Measurements on AlN (with GaN, along [0001]) yield a size of the valence band offset of 0.8 eV. By experiment, one obtains for ZnSe (film, (001) face, lowest value, tuned by interface Ga/As ratio (1.0 to 2.8), with GaAs) a size of the valence band offset of 0.6 eV. By experiment, one obtains for Ge (with GaAs, Ge's edge is higher) a size of the valence band offset of 0.56 eV. By experiment, one obtains for Si (unstrained, derived from SiGe alloy core levels assumed as reference, with Ge) a size of the valence band offset of 0.78 eV.